By experiment, one obtains for Zn (P63/mmc, hcp, 77 K) an elastic constant C11 of 177 GPa.

Measurements on CaFeSi2O6 (hedenbergite, 298 K) yield an elastic constant C11 of 222 GPa.